Measured properties

compound	formation enthalpy (measured) [kJ/mol]
ScF3 (298 K)	-1629.2